By experiment, one obtains for Mg (from specific heat near T = half the Debye temperature, calorimetric) a Debye temperature of 330 K. By experiment, one obtains for Fe (low-temperature value) a Debye temperature of 470 K.